The accepted value for the gap of InN is 0.7 eV.

How wide is the gap in Ga0.6In0.4Sb? It's around 0.4 eV.